Laboratory data

## Pb(PO3)2
Measured results
unit cell: a = 7.318 Å, b = 7.997 Å, c = 17.42 Å

## Dy5Co6Sn18 (I41/acd, powder, Tb5Rh6Sn18 type)
Measured results
unit cell: a = 13.56 Å, c = 27.147 Å

## PbTe (Fm-3m, rock salt)
Measured results
unit cell: a = 6.428 Å

## FeCl2(H2O)4 (monoclinic, 298 K)
Measured results
unit cell: a = 5.91 Å, b = 7.17 Å, c = 8.44 Å

## K3Na(FeO4)2 (P-3m1, powder, glaserite type)
Measured results
unit cell: a = 5.827 Å, c = 7.542 Å

## EuCrTiO5
Measured results
unit cell: a = 7.475 Å, b = 8.6 Å, c = 5.785 Å

## CsHf2(PO4)3 (hexagonal axes)
Measured results
unit cell: a = 8.54 Å, c = 24.81 Å

## VO
Measured results
unit cell: a = 4.08 Å

## KZn4Ga5S12 (hexagonal axes, rhombohedral)
Measured results
unit cell: a = 13.392 Å, c = 9.1 Å

## Zr2Cs(PO4)3 (R-3c, rhombohedral)
Measured results
unit cell: a = 8.62 Å, c = 24.86 Å

## PrFeO3 (ceramic, orthorhombic perovskite, Pbnm setting)
Measured results
unit cell: a = 5.48 Å, b = 5.58 Å, c = 7.79 Å

## Mn50Ni41Sn9 (P4/mmm, powder, tetragonal martensite, CuAu type, as-prepared, coexists with austenite, 298 K)
Measured results
unit cell: a = 2.773 Å, c = 3.444 Å

## NpAl2 (cubic)
Measured results
unit cell: a = 7.785 Å

## Sr (Im-3m, β, bcc, 887 K)
Measured results
unit cell: a = 4.85 Å

## LaCO3F (powder, bastnäsite, 298 K)
Measured results
unit cell: a = 7.187 Å, c = 9.833 Å

## LaFeO3 (powder, orthorhombic perovskite, Pbnm setting, 298 K)
Measured results
unit cell: a = 5.555 Å, b = 5.566 Å, c = 7.855 Å